Researchers measured Ge (Fd-3m, diamond, transverse, 298 K) and found that its electron mass is 0.084 m_e.
Researchers measured GaAs (Gamma minimum, isotropic, 300 K) and found that its electron mass is 0.063 m_e.
When GaAs0.999N0.001 (approximate value) is measured, the electron mass is 0.13 m_e.
Researchers measured GaN (P63mc, wurtzite, Gamma valley, reported isotropic) and found that its electron mass is 0.2 m_e.
Researchers measured GaP (F-43m, zincblende, conductivity) and found that its electron mass is 0.35 m_e.
Researchers measured InSb (n-type, band-edge (zero-k) mass from nonparabolic band fit, 298 K) and found that its electron mass is 0.0135 m_e.
When InAs (150 K) is measured, the electron mass is 0.0231 m_e.
When HgSe (F-43m, sphalerite) is measured, the electron mass is 0.029 m_e.
Researchers measured CrSi2 (density-of-states) and found that its electron mass is 20.2 m_e.
Researchers measured AlSb (F-43m, sphalerite, X minimum, transverse) and found that its electron mass is 0.25 m_e.
When SnO2 (P42/mnm, rutile, polaron mass, perpendicular to c, transverse) is measured, the electron mass is 0.299 m_e.
When Ge (L-valley, longitudinal) is measured, the electron mass is 1.6 m_e.
When PbTe (band edge, transverse, 4 K) is measured, the electron mass is 0.024 m_e.
When ZnS (F-43m, zincblende, cyclotron mass at 117 meV photon energy) is measured, the electron mass is 0.188 m_e.
Researchers measured InN (P63mc, wurtzite, recommended band-edge value, corrected for nonparabolicity) and found that its electron mass is 0.07 m_e.
Researchers measured HgTe (F-43m, zincblende, 77 K) and found that its electron mass is 0.029 m_e.
Researchers measured InGaZnO4 (degenerate n-type, single-crystal film) and found that its electron mass is 0.32 m_e.
When Si is measured, the electron mass is 0.322 m_e.
When AgBr (polaron mass, at 5 K or lower, 5 K) is measured, the electron mass is 0.2897 m_e.
When PbTe (transverse) is measured, the electron mass is 0.02 m_e.
Researchers measured AgCl (Fm-3m, rocksalt, polaron mass) and found that its electron mass is 0.43 m_e.
Researchers measured GaP (cubic, X minimum, above the saddle point, longitudinal, 4.2 K) and found that its electron mass is 2.2 m_e.
Researchers measured Ge (L-point minimum, longitudinal) and found that its electron mass is 1.58 m_e.
When Ga0.92In0.08N0.033As0.967 (film, 6e+19 carriers per cm³, n-type, at Fermi level, 298 K) is measured, the electron mass is 0.4 m_e.
Researchers measured In2O3 (density-of-states) and found that its electron mass is 0.35 m_e.
When Ga2O3 (β) is measured, the electron mass is 0.3 m_e.
When Ge (L valley, transverse) is measured, the electron mass is 0.0807 m_e.
Researchers measured ZnSnSb2 (same value at 77 K, 300 K) and found that its electron mass is 0.025 m_e.
When ZnTe (F-43m, sphalerite) is measured, the electron mass is 0.12 m_e.
Researchers measured InP (average weighted mass) and found that its electron mass is 0.077 m_e.
Researchers measured SiC (P63mc, 6H, transverse) and found that its electron mass is 0.48 m_e.
Researchers measured CdS (low temperature, 1.25 to 4.2 K, longitudinal) and found that its electron mass is 0.153 m_e.